TiO2 (anatase) by measurement -> density 3830 kg/m³
P4O6 (298 K) by measurement -> density 2130 kg/m³
Mg1.826Fe0.162SiO4 (Pnma, olivine) by measurement -> density 3320 kg/m³
Sc (polycrystal, 600 K) by measurement -> density 2970 kg/m³
W (100 K) by measurement -> density 19300 kg/m³
Al (99.999% purity, 298 K) by measurement -> density 2700 kg/m³
SnI2 (monoclinic, 298 K) by measurement -> density 5280 kg/m³
Nb by measurement -> density 8550 kg/m³
Al (100 K) by measurement -> density 2730 kg/m³
Tb (hcp) by measurement -> density 8300 kg/m³
La (293 K) by measurement -> density 6150 kg/m³
SiC (F-43m, β, ZnS type) by measurement -> density 3160 kg/m³